Experimental results

According to lab measurements, NaCl (rock salt, visible light) has a refractive index of 1.54.
According to lab measurements, Al2SiO5 (at 589 nm, andalusite, pure, Fe-free end, middle principal value) has a refractive index of 1.633.
According to lab measurements, Na2Mn(SO4)2(H2O)2 (P21/c, at 589 nm, least principal value) has a refractive index of 1.531.
In the laboratory, LaCl3 (P63/m, approximate, doped with 1% Pr) shows a refractive index of 1.77.
In the laboratory, Si shows a refractive index of 3.48.
According to lab measurements, LiAlFPO4 (at 589 nm, amblygonite, middle principal value) has a refractive index of 1.594.
According to lab measurements, SrF2 (nominal over transparency range) has a refractive index of 1.44.
According to lab measurements, RbH2AsO4 (wavelength within 546-633 nm, along c) has a refractive index of 1.52.
In the laboratory, Be3Al2Si6O18 (at 589.3 nm, beryl (emerald), natural emerald, Cr-bearing with high Fe, average of many samples, in the basal plane) shows a refractive index of 1.59.
According to lab measurements, Al2SiO4F2 (at 589 nm, topaz) has a refractive index of 1.61.
According to lab measurements, FePO4(H2O)2 (at 589 nm, phosphosiderite) has a refractive index of 1.728.
In the laboratory, K6BAl4Si6O20(OH)4Cl (P-421c, at 589 nm, kalborsite, in the basal plane) shows a refractive index of 1.525.
According to lab measurements, Ba2NaNb5O15 (at 1060 nm, along a) has a refractive index of 2.263.
In the laboratory, Na2SO4 (Fddd, at 589 nm, thenardite, middle principal value, 298 K) shows a refractive index of 1.477.
According to lab measurements, CaCO3 (R-3c, at 706.5 nm, calcite, in the basal plane) has a refractive index of 1.6521.
In the laboratory, KNbO3 (at 3000 nm, orthorhombic, least principal value, 295 K) shows a refractive index of 2.063.
According to lab measurements, BeSO4(H2O)4 (at 532.1 nm, in the basal plane, 298 K) has a refractive index of 1.4749.
According to lab measurements, KFe3AlSi3O10(OH)2 (at 589 nm, annite, middle principal value) has a refractive index of 1.69.
In the laboratory, NaClO3 (at 347.15 nm, cubic) shows a refractive index of 1.54.
According to lab measurements, Ge (at 20000 nm) has a refractive index of 4.
According to lab measurements, Na2S2O3(H2O)5 (at 589 nm, middle principal value, 298 K) has a refractive index of 1.508.
In the laboratory, LiKSi2O5 (at 589 nm, least principal value) shows a refractive index of 1.536.
In the laboratory, BaF2 (at 589 nm, cubic, 298 K) shows a refractive index of 1.4744.
According to lab measurements, As2S3 (amorphous, at 1560 nm, glass fibre) has a refractive index of 2.45.